Measured properties

Measurements on LaN (Fm-3m, NaCl type) yield a formation enthalpy of -72 kcal/mol.
By experiment, one obtains for NaTe (298 K) a formation enthalpy of -41.4 kcal/mol.
Measurements on RbCl (from solid metal and gaseous halogen) yield a formation enthalpy of -105.1 kcal/mol.
Measurements on NaH (298 K) yield a formation enthalpy of -13.5 kcal/mol.
By experiment, one obtains for CsBr (298 K) a formation enthalpy of -97.7 kcal/mol.
Measurements on NaNO2 (298 K) yield a formation enthalpy of -86.6 kcal/mol.
By experiment, one obtains for P3N5 (relative to white phosphorus) a formation enthalpy of -71.4 kcal/mol.
By experiment, one obtains for TiO2 (P42/mnm, rutile, 298 K) a formation enthalpy of -219 kcal/mol.
By experiment, one obtains for FeS (α, 298 K) a formation enthalpy of -23.9 kcal/mol.
By experiment, one obtains for TlF (298 K) a formation enthalpy of -74 kcal/mol.
Measurements on RbO2 (298 K) yield a formation enthalpy of -63 kcal/mol.
By experiment, one obtains for NiSO4(H2O)6 (α, tetragonal, 298 K) a formation enthalpy of -641.21 kcal/mol.